Laboratory data

Measurements on Ba2Ti9O20 (ceramic, at microwave frequency) yield a static permittivity of 40.

By experiment, one obtains for NH4H2PO4 (point group -42m, constant stress, along c) a static permittivity of 15.3.

By experiment, one obtains for ZnSe (cubic, same clamped and unclamped) a static permittivity of 9.12.

By experiment, one obtains for Sr0.88Ca0.12(Li0.22Nb0.66Ti0.12)O3 (ceramic, perovskite, at 9 GHz) a static permittivity of 45.8.

Measurements on TiO2 (film, polycrystalline MOCVD film on sulfide-treated GaAs, postmetallization annealed) yield a static permittivity of 66.

By experiment, one obtains for ZnO (hexagonal 6 mm, along c, 298 K) a static permittivity of 12.6.

By experiment, one obtains for CaF2 (Fm-3m, fluorite, radio frequencies, natural mineral) a static permittivity of 6.26.

By experiment, one obtains for Li2SO4(H2O) (free (unclamped), along b) a static permittivity of 10.3.

Measurements on Ba2NaNb5O15 (constant stress (free), along a, 303 K) yield a static permittivity of 246.

Measurements on Ba0.4Sr0.6TiO3 (at 1 kHz) yield a static permittivity of 1199.1.

Measurements on Pb0.925Bi0.05(Zr0.93Ti0.07)O3 (ceramic, poled, 295 K) yield a static permittivity of 388.

Measurements on Pb0.92La0.08Zr0.4Ti0.6O3 (ceramic) yield a static permittivity of 980.